- Ni70Au30 (3s1/2, for Ni): core-level binding energy (lab-measured) 110.1 eV
- CsPbBr3 (film, 3d5/2, for Cs): core-level binding energy (lab-measured) 724.5 eV
- Au (4f7/2, for Au): core-level binding energy (lab-measured) 83.7 eV
- Dy (4f, 5K final state, vs Fermi level, for Dy): core-level binding energy (lab-measured) 10.5 eV
- Na2SeO4 (Se 3d (3/2, 5/2 unresolved), for Se): core-level binding energy (lab-measured) 60.8 eV
- Cu3AsS4 (Pmn21, enargite, S 2p3/2, natural mineral surface, for S): core-level binding energy (lab-measured) 161.9 eV
- In (3p3/2, for In): core-level binding energy (lab-measured) 665.4 eV
- Sc2O3 (1s, for O): core-level binding energy (lab-measured) 530 eV
- Li2Si2O5 (1s, crystalline, for Li): core-level binding energy (lab-measured) 55.2 eV
- ZnO (1s, for O): core-level binding energy (lab-measured) 530.4 eV
- SnO2 (O 1s, lattice oxygen, for O): core-level binding energy (lab-measured) 530.5 eV
- Au (4p1/2, for Au): core-level binding energy (lab-measured) 644 eV